Laboratory data

BaBi2Ta2O9 (combustion-synthesised material) | measured | static permittivity 49